{"formula": "Ba2NaNb5O15 (orthorhombic, 296 K)", "source": "measured", "piezoelectric coefficient e32 [C/m²]": -0.3}
{"formula": "KNbO3 (orthorhombic perovskite, polar axis c, 295 K)", "source": "measured", "piezoelectric coefficient e32 [C/m²]": -1.1}
{"formula": "Ba2NaNb5O15 (296 K)", "source": "measured", "piezoelectric coefficient e32 [C/m²]": -0.3}